Laboratory data

compound & method & superconducting temperature [K] \\
\hline
Dy0.3Lu0.7Ni2B2C (polycrystal, approximate) & experiment & 10 \\
SbNb5Se9 (powder, in 100 G field) & experiment & 6 \\
Al0.5Nb3Sn0.5 (Pm-3n, A15) & experiment & 16.3 \\
Bi2Ca2Sr2Cu3O10 (Ccc2, approximate maximum value) & experiment & 110 \\